In the laboratory, LiNbO3 (trigonal, r33, congruent) shows a Pockels coefficient of 30.8 pm/V.

In the laboratory, LiTaO3 (at 633 nm, r22, unclamped) shows a Pockels coefficient of -0.2 pm/V.